When LiNbO3 (at 1064 nm, d22, Li/Nb = 0.852, relative to quartz d11) is measured, the second-harmonic coefficient is 2.1 pm/V.
When BaTeMo2O9 (β (monoclinic), d31) is measured, the second-harmonic coefficient is -9.9 pm/V.
Researchers measured GaSe (at 10600 nm, hexagonal, d22) and found that its second-harmonic coefficient is 54 pm/V.
Researchers measured NH4H2PO4 (d14) and found that its second-harmonic coefficient is 0.63 pm/V.
When KH2AsO4 (at 690 nm, d36) is measured, the second-harmonic coefficient is 0.52 pm/V.
Researchers measured HIO3 (at 1152.6 nm, α, d14) and found that its second-harmonic coefficient is 4.8 pm/V.
Researchers measured Ba2NaNb5O15 (at 1064 nm, d31) and found that its second-harmonic coefficient is 12 pm/V.
Researchers measured KH2PO4 (at 1064 nm, d36) and found that its second-harmonic coefficient is 0.39 pm/V.
Researchers measured LiNbO3 (at 1064 nm, d33, congruent composition, corrected for multiple reflections) and found that its second-harmonic coefficient is 25 pm/V.
When KB5O8(H2O)4 (orthorhombic, d33, at 0.5 um) is measured, the second-harmonic coefficient is 0.05 pm/V.
When Ca4GdO(BO3)3 (at 1064.2 nm, d13) is measured, the second-harmonic coefficient is -0.74 pm/V.
When LiB3O5 (at 1064.2 nm, d33, absolute value) is measured, the second-harmonic coefficient is 0.04 pm/V.
Researchers measured HIO3 (at 1152.3 nm, α, d14, measured relative to d36 of ADP) and found that its second-harmonic coefficient is 5.1 pm/V.
When LiTaO3 (at 1058.2 nm, d33, relative to KDP d36) is measured, the second-harmonic coefficient is -16 pm/V.
When LiB3O5 (d32) is measured, the second-harmonic coefficient is 0.88 pm/V.
When LiNbO3 (R3c, d21) is measured, the second-harmonic coefficient is -2.1 pm/V.